Laboratory data

Experiment gives Dy a melting point of 1400 °C. Experiment gives S (orthorhombic) a melting point of 110.2 °C. Experiment gives Na2SO4(H2O)10 (incongruent, melts in its own crystal water) a melting point of 32.38 °C. Experiment gives Ag0.972Pt0.028 (5 wt% Pt) a melting point of 965 °C.